Values from experiment

Os (hcp) | experimental | heat capacity 24 J/(mol K)
NaCl | experimental | heat capacity 50 J/(mol K)
Th (mean value, about room temperature to 100 C) | experimental | heat capacity 27 J/(mol K)
Pb2O3 (298.15 K) | experimental | heat capacity 105 J/(mol K)
NaBr (298.15 K) | experimental | heat capacity 52 J/(mol K)
TaC (300 K) | experimental | heat capacity 37 J/(mol K)
Fe3Al2Si3O12 (almandine (garnet)) | experimental | heat capacity 356 J/(mol K)
AuZn (298 K) | experimental | heat capacity 53 J/(mol K)
CrN (298 K) | experimental | heat capacity 51 J/(mol K)
SnI4 (298.15 K) | experimental | heat capacity 132 J/(mol K)
UO3 (298 K) | experimental | heat capacity 82 J/(mol K)
MgAl2O4 (spinel, 298 K) | experimental | heat capacity 116 J/(mol K)
Fe (listed as constant-volume value, 298 K) | experimental | heat capacity 25 J/(mol K)
Ca (mean over the range, 273 to 373 K) | experimental | heat capacity 25 J/(mol K)
Mo (solid) | experimental | heat capacity 24 J/(mol K)
Eu | experimental | heat capacity 26 J/(mol K)